Measured properties

formula	longitudinal speed of sound (experimental) [km/s]
CaMg(CO3)2 (dolomite)	7
SrF2 (Fm-3m, fluorite)	5.4
Al2O3 (R-3c, corundum, isotropic average from elastic moduli, 298 K)	11
ZnO (hexagonal, along [100], 293 K)	6.1
NaCl (along [111])	4.1
Mg0.85Fe0.15SiO3 (orthopyroxene, along [001])	7.9
Mg3Al2(SiO4)3 (pyrope garnet, 298 K)	9.1
Cu2GeS3 (polycrystal, high-temperature cubic)	5.7
CaMgSi2O6 (diopside)	7.8
NaCl (Fm-3m, rock salt, Hill average of measured single-crystal constants, 295 K)	4.5
SiO2 (α-quartz, isotropic average from single-crystal data, 298 K)	6
SiC (ceramic, hot-pressed, 298 K)	12